Laboratory data

- Ag2SO4 (orthorhombic, 298 K): standard entropy (measured) 199.8 J/(mol K)
- Na2SiO3 (orthorhombic, 298 K): standard entropy (measured) 113.8 J/(mol K)
- Pb3O4 (298 K): standard entropy (measured) 211.29 J/(mol K)
- TiC (Fm-3m, B1, 298 K): standard entropy (measured) 24.3 J/(mol K)
- Sr2Nb2O7 (298.15 K): standard entropy (measured) 238.5 J/(mol K)
- Al2O3(H2O)3 (P21/c, gibbsite, 298 K): standard entropy (measured) 140.21 J/(mol K)
- Mg (298 K): standard entropy (measured) 32.69 J/(mol K)
- P (orthorhombic, 298 K): standard entropy (measured) 23 J/(mol K)
- LiOH (tetragonal, 298 K): standard entropy (measured) 42.8 J/(mol K)
- NH2OH (orthorhombic, 298 K): standard entropy (measured) 67 J/(mol K)
- Mn (γ): standard entropy (measured) 32.43 J/(mol K)
- WB (tetragonal, 298 K): standard entropy (measured) 33.1 J/(mol K)
- NiSO4 (298.15 K): standard entropy (measured) 101.3 J/(mol K)
- Ag2SeO3: standard entropy (measured) 230.23 J/(mol K)
- Li2SiO3 (orthorhombic, 298 K): standard entropy (measured) 79.9 J/(mol K)
- GaCl3 (298.15 K): standard entropy (measured) 135.1 J/(mol K)
- Mg3N2 (cubic): standard entropy (measured) 88 J/(mol K)
- CuO (C2/c, tenorite, 298.15 K): standard entropy (measured) 42.59 J/(mol K)
- CdSeO4 (298 K): standard entropy (measured) 164.4 J/(mol K)
- ReO3 (298 K): standard entropy (measured) 69.3 J/(mol K)
- Hg2Cl2 (298 K): standard entropy (measured) 192 J/(mol K)
- KNO3 (Pnma, α, orthorhombic, G0_2, 298 K): standard entropy (measured) 133.05 J/(mol K)
- Mg2SiO4 (wadsleyite, 298 K): standard entropy (measured) 86.4 J/(mol K)
- Hg2(N3)2: standard entropy (measured) 205.02 J/(mol K)
- BiI3 (hexagonal, 298 K): standard entropy (measured) 233.9 J/(mol K)
- BaCl2(H2O)2 (monoclinic): standard entropy (measured) 203 J/(mol K)